Values from experiment

Measurements on Na3.9Y0.6P0.3Si2.7O9 (ceramic, N5-type (Na5YSi4O12 type), grain conductivity in glass-ceramic, for Na) yield an activation energy of ionic conduction of 27 kJ/mol.
Measurements on Gd0.2Ce0.8O1.9 (ceramic, in air, for O, 673 to 773 K) yield an activation energy of ionic conduction of 86 kJ/mol.
By experiment, one obtains for Li9.42Si1.02P2.1S9.96O2.04 (LGPS type, for Li) an activation energy of ionic conduction of 23 kJ/mol.